Experiment gives Th2Si3 (P6/mmm, hexagonal) a unit cell of a = 3.985 Å, c = 4.22 Å. Experiment gives Ca2(IO3)2(CrO4) (dietzeite) a unit cell of a = 10.18 Å, b = 7.31 Å, c = 14.06 Å. Experiments find that ZrB12 (cubic dodecaboride) has a unit cell of a = 7.408 Å. Experiments find that CaMn0.5Ta0.5O3 (monoclinic perovskite) has a unit cell of a = 3.9 Å, b = 3.87 Å, c = 3.9 Å. Experiments find that BiNi2BP2O10 has a unit cell of a = 5.068 Å, b = 11.282 Å, c = 6.322 Å. Experiment gives Mn2Sb0.7As0.3 (powder, 298 K) a unit cell of a = 4.02 Å, c = 6.44 Å. Experiment gives NaCl (halite) a unit cell of a = 5.64 Å. Experiments find that BaMg0.5W0.5O3 (perovskite, doubled cubic or pseudocubic cell, 8 ABX3 formulas) has a unit cell of a = 8.099 Å. Experiment gives SiO2 (P42/mnm, stishovite) a unit cell of a = 4.18 Å, c = 2.667 Å. Experiment gives FeOCl (FeOCl type) a unit cell of b = 3.3 Å. Experiment gives CuCl (γ) a unit cell of a = 5.41 Å. Experiment gives SmMnO3 (orthorhombic) a unit cell of b = 5.825 Å. Experiments find that YCo2.9Ga2.1 (HoNi2.6Ga2.4 type) has a unit cell of a = 8.798 Å, c = 4.055 Å. Experiment gives Ca5Si6O16(OH)2 (9 Å tobermorite (riversideite), MDO2, monoclinic, c-unique monoclinic cell, gamma 123.5 deg) a unit cell of a = 6.7 Å, b = 7.32 Å, c = 18.7 Å. Experiment gives Cd(OH)2 (hexagonal) a unit cell of a = 3.487 Å, c = 4.679 Å. Experiments find that Ca2FeO3Cl (P4/nmm) has a unit cell of a = 3.839 Å, c = 13.673 Å.